Values from experiment

Zr3Al2 (for Al-Al) | experimental | bond length 2.7 Å
K3V(NCS)6(H2O)12 (mean V-N distance, for V-N) | experimental | bond length 2.044 Å
S4N2 (P42nm, for S-S, 278 K) | experimental | bond length 2.055 Å
ZrBeSi (filled NiAs type, for Si-Be) | experimental | bond length 2.14 Å
MgAl2O4 (spinel, mean over octahedral site, for Al-O) | experimental | bond length 1.9 Å
C (for C-C) | experimental | bond length 1.54 Å
Sr2Fe0.97V0.03MoO6 (I4/m, powder, double perovskite, shortest Sr-O(2), 4 bonds, for Sr-O, 300 K) | experimental | bond length 2.694 Å
CrO2 (2 shorter bonds of CrO6 octahedron, for Cr-O) | experimental | bond length 1.88 Å
CuF2(H2O)2 (two short bonds of distorted octahedron, for Cu-F) | experimental | bond length 1.9 Å
NaCrSi2O6 (mean Si-O distance in the silicate tetrahedra, for Si-O) | experimental | bond length 1.624 Å
MnP4 (P-1, 2L triclinic, metal-metal distance, for Mn-Mn) | experimental | bond length 2.936 Å
La0.5Ca0.5Mn0.9Cu0.1O3 (Pnma, powder, orthorhombic perovskite, shortest Mn-O(2) bond, nominal composition, for Mn-O, 300 K) | experimental | bond length 1.9149 Å
Ni2SiO4 (Fd-3m, γ (spinel), average silicon-oxygen distance, for Si-O) | experimental | bond length 1.657 Å
KNaFeSi4O10 (P-1, phenaxite, shortest of several, for Fe-O) | experimental | bond length 1.99 Å
(XeF5)2PdF6 (equatorial F, for Xe-F) | experimental | bond length 1.843 Å
Mg(N3)2(H2O)6 (Fmmm, four shorter bonds of octahedron, for Mg-O) | experimental | bond length 2.024 Å
ZnO2 (Pa-3, pyrite type, for Zn-O) | experimental | bond length 2.11 Å
MgCaSiO4 (Pnma, olivine type, T-O(1) bond, shortest in tetrahedron, for Si-O) | experimental | bond length 1.617 Å
Mn3Zn0.5Ge0.5N (for Mn-N, 295 K) | experimental | bond length 1.9595 Å
CoAs3 (Im-3, skutterudite, for As-As) | experimental | bond length 2.46 Å
Mg2SiO4 (beta, bridging oxygen, for Si-O) | experimental | bond length 1.7 Å
K2Si4O9 (wadeite-type, K-O(1), shortest K-O, for K-O) | experimental | bond length 3 Å
YC2 (I4/mmm, CaC2 type, for Y-C, 297 K) | experimental | bond length 2.447 Å
Te(S2O7)2 (Cc, equatorial, for Te-O) | experimental | bond length 1.96 Å